Values from experiment

[experimental] Ga0.12In0.88P0.77As0.23 (direct, approximate, laser active layer lattice matched to InP, 300 K): band gap = 1.13 eV
[experimental] CuLaPbS3 (orthorhombic, approximate value): band gap = 1.5 eV
[experimental] Cu2BaSnSe3S: band gap = 1.55 eV
[experimental] Zn2SiO4 (Mn-doped phosphor): band gap = 5.5 eV
[experimental] ZnS (one of two polymorphs, 298 K): band gap = 3.54 eV
[experimental] CsPbBi3S6 (hexagonal): band gap = 0.89 eV
[experimental] Se (α-monoclinic, 5 K): band gap = 2.48 eV
[experimental] GeS (distorted NaCl structure, bulk): band gap = 1.5 eV